As measured, Au (gold, printed as specific gravity) is found to have a density of 19 g/cm³.

As measured, AmCl3 is found to have a density of 5.8 g/cm³.

Ni was studied experimentally, and its density equals 8.8 g/cm³.

As measured, CaMgAl(PO4)2(OH)(H2O)4 (Pcca, overite) is found to have a density of 2.5 g/cm³.

SrTiO3 (tausonite, cubic perovskite) was studied experimentally, and its density equals 5.1 g/cm³.

As measured, PbSiO3 (P2/c, alamosite, measured specific gravity, natural mineral) is found to have a density of 6.5 g/cm³.

As measured, La2C3 (I-43d, Pu2C3 type) is found to have a density of 6.1 g/cm³.

As measured, CaSO4(H2O)2 (gypsum, at STP) is found to have a density of 2.3 g/cm³.

As measured, Cu (polycrystal, annealed, 99.9% plus purity) is found to have a density of 8.9 g/cm³.

Ag (unannealed, 283 K) was studied experimentally, and its density equals 10 g/cm³.

As measured, AgHgSI (low-temperature orthorhombic, X-ray density) is found to have a density of 6.7 g/cm³.

CaSnO3 (perovskite type) was studied experimentally, and its density equals 5.6 g/cm³.

As measured, LiAlSi2O6 (spodumene, specific gravity of natural mineral) is found to have a density of 3.2 g/cm³.

Ti0.793W0.207C (solid solution) was studied experimentally, and its density equals 7.3 g/cm³.

La0.75Al0.25FeO3 (powder, X-ray cell density) was studied experimentally, and its density equals 5.9 g/cm³.

As measured, TiN (osbornite, calculated density) is found to have a density of 5.4 g/cm³.

As measured, Sm (R-3m, Sm type) is found to have a density of 7.5 g/cm³.

As measured, Ba2NaNb5O15 (Cmm2, orthorhombic, tungsten bronze type) is found to have a density of 5.4 g/cm³.

Fe (polycrystal, electrolytic iron) was studied experimentally, and its density equals 7.8 g/cm³.

As measured, Y3Al5O12 (Nd-doped, 1.4e20 cm-3, 300 K) is found to have a density of 4.6 g/cm³.

YbF2 (Fm-3m, cubic) was studied experimentally, and its density equals 8 g/cm³.

As measured, Mg2(B4O5(OH)4)2(H2O) (halurgite, measured specific gravity) is found to have a density of 2.2 g/cm³.

As measured, Zn4(OH)2Si2O7(H2O) (hemimorphite, orthorhombic, 298 K) is found to have a density of 3.5 g/cm³.

As measured, ZnSO4(H2O)7 (goslarite, specific gravity, 298 K) is found to have a density of 2 g/cm³.

As measured, Mg2SiO4 (forsterite) is found to have a density of 3.2 g/cm³.

HBO2 (β (monoclinic)) was studied experimentally, and its density equals 2 g/cm³.

CaAl(PO4)(OH)2(H2O) (foggite, orthorhombic) was studied experimentally, and its density equals 2.8 g/cm³.

As measured, BaTiO3 (tetragonal, 298 K) is found to have a density of 6 g/cm³.

As measured, B (amorphous, 288 to 293 K) is found to have a density of 2.3 g/cm³.

Bi0.8Gd0.2FeO3 (ceramic, X-ray density, nominal composition, minor impurity phases present) was studied experimentally, and its density equals 8.5 g/cm³.

Al2O3 (ceramic, 99.5% alumina) was studied experimentally, and its density equals 3.9 g/cm³.

SiC (whiskers) was studied experimentally, and its density equals 3.2 g/cm³.